Laboratory data

| compound | density [g/cm³], experimental |
|---|---|
| PdP3 | 5.8 |
| LiTaO3 | 7.5 |
| SmCl3(H2O)6 | 2.4 |
| N2 (Pa-3, α, cubic, 20 K) | 1 |
| Pd17Se15 (Pm-3m, palladseite, calculated from X-ray cell) | 8.3 |
| Cr (bcc, 293 K) | 7.2 |
| LiIO3 (α, 293 K) | 4.5 |
| Zn4(Si2O7)(OH)2(H2O) (hemimorphite, specific gravity of mineral) | 3.5 |
| Zn(OH)2 | 3.1 |
| ZrSiO4 (zircon, given as specific gravity) | 4.7 |
| Pb2Mg2Si2O7(OH)2 (molybdophyllite) | 4.7 |
| MgO (periclase) | 3.5 |
| PbO (P4/nmm, litharge) | 9.4 |
| Na2SO3(H2O)7 | 1.6 |
| SiO2 (amorphous, fused silica fiber) | 2.2 |
| InAs (F-43m, zincblende, 300 K) | 5.7 |